Values from experiment

La2CuO4 (approximate, sensitive to oxygen stoichiometry) was studied experimentally, and its Néel temperature equals 250 K.

As measured, ErRhSi (Pnma, TiNiSi type) is found to have a Néel temperature of 7.5 K.

Ho (to helical antiferromagnet) was studied experimentally, and its Néel temperature equals 132 K.

Eu3O4 was studied experimentally, and its Néel temperature equals 5 K.

Ru2MnSb (L21) was studied experimentally, and its Néel temperature equals 195 K.

As measured, Gd2Sn2O7 (approximate) is found to have a Néel temperature of 1 K.

As measured, CeIn3 (zero pressure) is found to have a Néel temperature of 10 K.

NpS (Fm-3m, first-order transition) was studied experimentally, and its Néel temperature equals 23 K.

MnF2 (bc tetragonal) was studied experimentally, and its Néel temperature equals 67 K.

EuTe (Fm-3m, rock salt) was studied experimentally, and its Néel temperature equals 9.58 K.

La2CuO3.97 (approximate, oxygen vacancy 0.03) was studied experimentally, and its Néel temperature equals 290 K.

As measured, KFeS2 (three-dimensional ordering of chain compound) is found to have a Néel temperature of 250 K.

GdSi1.65 (hexagonal, bulk) was studied experimentally, and its Néel temperature equals 33 K.

FeOOH (powder, goethite, well-crystallized natural goethite) was studied experimentally, and its Néel temperature equals 400 K.

CrTe0.25Sb0.75 (P63/mmc, NiAs type) was studied experimentally, and its Néel temperature equals 520 K.

As measured, AuMn is found to have a Néel temperature of 493 K.

GdAg was studied experimentally, and its Néel temperature equals 150 K.

TbH2 (Fm-3m, fluorite type, upper of two transitions) was studied experimentally, and its Néel temperature equals 21 K.

NiCl2(H2O)2 (upper of two transitions, other at 6.309 K) was studied experimentally, and its Néel temperature equals 7.258 K.

As measured, Er is found to have a Néel temperature of 86.5 K.

As measured, Ba0.84K0.16Fe2As2 (in field of about 9 T) is found to have a Néel temperature of 102 K.

As measured, Mn (I-43m, polycrystal, α) is found to have a Néel temperature of 96 K.

As measured, CeAl is found to have a Néel temperature of 10 K.

As measured, CeTe (Fm-3m, rock-salt, type II order) is found to have a Néel temperature of 2 K.